Na2SO4 (at 589 nm, thenardite, least principal value) was studied experimentally, and its refractive index equals 1.5.
LiKSi2O5 (at 589 nm, least principal value) was studied experimentally, and its refractive index equals 1.5.
Sr0.75Ba0.25Nb2O6 (at 633 nm, tungsten bronze, along c) was studied experimentally, and its refractive index equals 2.3.
As measured, S (at 687 nm, orthorhombic (rhombic), least principal value) is found to have a refractive index of 1.9.
As measured, TlI (at 750 nm, thin-film databook value) is found to have a refractive index of 2.8.
As measured, Li1.12Na0.05Mg6.52Si7.93O21.91F2.09 (at 589 nm, proto-amphibole, orthorhombic, least principal value) is found to have a refractive index of 1.6.
As measured, As2S3 is found to have a refractive index of 2.7.
As measured, SiO2 (amorphous, film, thermal oxide grown at 700 C on Si(111)) is found to have a refractive index of 1.5.
CsI (Tl-doped) was studied experimentally, and its refractive index equals 1.8.
As measured, CoSeO4(H2O)6 (at 589 nm, monoclinic) is found to have a refractive index of 1.5.
As measured, Ca5(PO4)3F (at 589 nm, fluorapatite, natural mineral, blue-green, Finland, along c) is found to have a refractive index of 1.6.
C (Fd-3m, diamond, infrared window material) was studied experimentally, and its refractive index equals 2.4.
As measured, Ca6Si3O12(H2O) (at 589 nm, middle principal value) is found to have a refractive index of 1.7.
Al4Ta3O13(OH) (P6/m, at 589 nm, simpsonite, along c) was studied experimentally, and its refractive index equals 2.
As measured, SiC (at 589 nm, moissanite, along c) is found to have a refractive index of 2.7.
LiRbB4O7 (at 700.5 nm, least principal value, 298 K) was studied experimentally, and its refractive index equals 1.5.
Be3Al2Si6O18 (at 589 nm, beryl, along c, 298 K) was studied experimentally, and its refractive index equals 1.6.
As measured, K3H(SO4)2 (at 589 nm, monoclinic, middle principal value) is found to have a refractive index of 1.5.
PbGeO3 (mean index) was studied experimentally, and its refractive index equals 2.
CaAl2Si2O8 (at 589 nm, anorthite, least principal value, 298 K) was studied experimentally, and its refractive index equals 1.6.
ZnS (at 600 nm, cubic -43m) was studied experimentally, and its refractive index equals 2.4.
H8NH4Fe3(PO4)6(H2O)6 (at 589 nm, middle principal value) was studied experimentally, and its refractive index equals 1.6.
S (at 589 nm, alpha, orthorhombic, least principal value) was studied experimentally, and its refractive index equals 2.
LiIO3 (at 532 nm, along c, 293 K) was studied experimentally, and its refractive index equals 1.8.